Measured properties

- Ce7Ni3 (for Ce): effective paramagnetic moment (experimental) 2.41 μB